Reported measurements

By experiment, one obtains for C (diamond, natural IIb, best crystal, Na 5e16, Nd 9e14 cm-3, 298 K) a hole mobility of 2010 cm²/(V s).

Measurements on MnTe (8e+19 carriers per cm³, p-type, hole density as measured at 77 K, 77 K) yield a hole mobility of 90 cm²/(V s).

Measurements on Cd0.30Hg0.70Te (film, 2.5e+18 carriers per cm³, p-type, grown by MBE, 300 K) yield a hole mobility of 70 cm²/(V s).

By experiment, one obtains for PbSe (300 K) a hole mobility of 850 cm²/(V s).

Measurements on Ru0.5Pd0.5Sb3 (1e+20 carriers per cm³, skutterudite, 298 K) yield a hole mobility of 53 cm²/(V s).

By experiment, one obtains for Si (p-type, acceptors 1.10e15 cm-3, relaxed, drift, 300 K) a hole mobility of 462 cm²/(V s).

By experiment, one obtains for C (film, 4e+14 carriers per cm³, diamond, p-type epilayer, B-doped 2-7e19 cm-3, acceptors passivated by deuterium) a hole mobility of 475 cm²/(V s).

By experiment, one obtains for GaSb (1e+17 carriers per cm³, p-type, typical value, Hall, 300 K) a hole mobility of 680 cm²/(V s).

By experiment, one obtains for GaP (F-43m, zincblende, high purity, 300 K) a hole mobility of 150 cm²/(V s).

Measurements on GaN (film, 3e+17 carriers per cm³, p-type, Mg-doped, thermally annealed) yield a hole mobility of 10 cm²/(V s).

Measurements on Te yield a hole mobility of 1250 cm²/(V s).

Measurements on GaAs (sheet mobility of Mg-implanted p-type layer, 2e14 cm-2 at 80 keV, annealed 900 C, peak hole density 1.8e19 cm-3, Hall) yield a hole mobility of 102 cm²/(V s).